Experimental results

Experiment gives Dy (antiferromagnetic to ferromagnetic transition) a Curie temperature of 87 K.

Experiment gives Au4Mn (ordered by annealing at 623 K) a Curie temperature of 371 K.

Experiment gives Dy0.2Ho0.8Al2 (in 19 kOe field) a Curie temperature of 47 K.

Experiments find that Eu0.98Gd0.02O (Fm-3m, rock salt, approximate, EuO doped with 2% Gd) has a Curie temperature of 140 K.